Zn4(Si2O7)(OH)2(H2O) (hemimorphite) was studied experimentally, and its unit cell equals a = 8.367 Å, b = 10.73 Å, c = 5.115 Å. As measured, TiFe2 (P63/mmc, MgZn2 type (C14)) is found to have a unit cell of a = 4.76 Å, c = 7.831 Å. As measured, K2B10H6O19 (100 K) is found to have a unit cell of a = 7.561 Å, b = 9.224 Å, c = 11.73 Å. As measured, Ba2SnO4 (I4/mmm, K2NiF4 type) is found to have a unit cell of a = 4.13 Å, c = 13.27 Å.